Experimental results

| formula | density [g/cm³], experimental |
|---|---|
| InSb (zinc blende) | 5.71 |